Measured properties

composition & method & unit cell \\
\hline
GdMn0.9Fe0.1O3 (polycrystal, orthorhombic perovskite) & experiment & a = 5.32 Å, b = 5.81 Å, c = 7.47 Å \\
LiZn (Fd-3m, NaTl type (B32)) & experiment & a = 6.22 Å \\
NdGaO3 (orthorhombic) & experiment & b = 5.49 Å, c = 7.73 Å \\
LaN (Fm-3m, NaCl type) & experiment & a = 5.3 Å \\
SrTiO3 (substrate) & experiment & a = 3.91 Å \\
Cu0.1005Mn0.8995 (fcc, 418 K) & experiment & a = 3.71 Å \\
H2O2 (P41212, 110 K) & experiment & a = 4.02 Å, c = 7.86 Å \\
Fe3Al2Si3O12 (almandite, garnet, 296 K) & experiment & a = 11.53 Å \\
Li2Fe0.8Mn0.2SiO4 (monoclinic P21/n) & experiment & a = 8.25 Å, b = 5.02 Å, c = 8.24 Å \\
Pu0.3U0.7 (ζ, pseudo-cubic, pseudo-cubic cell) & experiment & a = 10.65 Å \\
Cs2Pt(CN)4(H2O) (P61) & experiment & a = 9.69 Å, c = 19.34 Å \\
KMnF4 (8.1 K) & experiment & a = 7.67 Å, b = 7.61 Å, c = 5.73 Å \\
Ce6Ga3.33Se14 (hexagonal Ce6Al3.33S14 type) & experiment & a = 10.41 Å, c = 6.18 Å \\
CoGe1.5S1.5 (polycrystal, rhombohedral, 298 K) & experiment & a = 11.34 Å, c = 13.91 Å \\
Na3Li3Sc2F12 (Ia-3d, garnet) & experiment & a = 12.61 Å \\
CsH (Fm-3m, rock salt) & experiment & a = 6.38 Å \\